Cr (film, at 550 nm, electrodeposited, 100 um thick) by measurement -> reflectance 70 %
Al (film, at 248 nm, 100 nm film on TaN) by measurement -> reflectance 91 %
Pb2As2S5 (P21/m, at 400 nm, dufrenoysite, R2, higher of two polarisations) by measurement -> reflectance 42.1 %
Cu (film, at 284 nm) by measurement -> reflectance 33 %
Pt2FeNi (at 420 nm, tetragonal) by measurement -> reflectance 56.5 %
Sn (film, at 117 nm, evaporated on glass, near-normal incidence, 298 K) by measurement -> reflectance 30.2 %
CuBiS2 (at 650 nm, emplectite, lower value of bireflectant pair, read from dispersion curve) by measurement -> reflectance 36 %
V7S8 (P3221, at 589 nm, eliopoulosite, Re' (partly extraordinary), natural, about 6% Ni, Fe, Co, Mo for V) by measurement -> reflectance 41.3 %